[experimental] Mg2SiO4 (Pnma, olivine, adiabatic, Hill average from single-crystal constants, 298 K): bulk modulus = 129 GPa
[experimental] CsCl (polycrystal, cubic, polycrystal average from single-crystal data, 293 K): bulk modulus = 18 GPa